Pt2Br6(NH3)4 (Immm, for Pt-N) | measured | bond length 2.1 Å
Cs2CrCl5(H2O)4 (C2/m, for Cr-Cl) | measured | bond length 2.3 Å
Hf3Ni2Si3 (Cmcm, orthorhombic, for Si-Si) | measured | bond length 2.4 Å
FeSiO3 (clinopyroxene, mean over M1 octahedral site, for Fe-O) | measured | bond length 2.1 Å
SiCl4 (intramolecular bond in molecular crystal, for Si-Cl) | measured | bond length 2 Å
La(Fe0.95Al0.05)13 (amorphous, for Fe-Fe) | measured | bond length 2.5 Å
FeS (NiAs type, for Fe-S) | measured | bond length 2.5 Å
NH4HgCl3 (α, tetragonal, two short bonds of distorted octahedron, for Hg-Cl) | measured | bond length 2.3 Å